## CuCl
Experimental results
zone-centre LO phonon: 220 cm⁻¹

## KCl
Experimental results
zone-centre LO phonon: 212 cm⁻¹

## Si
Experimental results
zone-centre LO phonon: 510 cm⁻¹

## NaBr
Experimental results
zone-centre LO phonon: 207 cm⁻¹

## SiC (F-43m, film, 3C, epilayer on Si(100))
Experimental results
zone-centre LO phonon: 973 cm⁻¹

## AgCl
Experimental results
zone-centre LO phonon: 197 cm⁻¹

## InP (F-43m, zincblende, 300 K)
Experimental results
zone-centre LO phonon: 347.5 cm⁻¹

## ZnO
Experimental results
zone-centre LO phonon: 591 cm⁻¹